Reported measurements

Experiment gives Ba0.955Ca0.045Zr0.17Ti0.83O3 (ceramic) a breakdown field of 170 kV/cm. Experiment gives TiO2 (ceramic, tape-cast, 0.1 mm thick) a breakdown field of 1400 kV/cm. Experiment gives AlN (ceramic, 298 K) a breakdown field of 150 kV/cm. Experiments find that Al2O3 (R-3c, ceramic, α, 99.9% pure, 3.96 g/cm3, 60 Hz AC rms, 0.02 cm thick) has a breakdown field of 315 kV/cm. Experiment gives Sr0.995(Na0.5Bi0.5)0.005(Ti0.99Mn0.01)O3 (film) a breakdown field of 5000 kV/cm. Experiment gives InP (donor-doped) a breakdown field of 500 kV/cm. Experiments find that Al2O3 (ceramic, approximate, 50 Hz rms, insulating washer) has a breakdown field of 200 kV/cm. Experiments find that Bi0.4Sr0.6Fe0.4Ti0.6O3 (film, Mn-doped) has a breakdown field of 3600 kV/cm.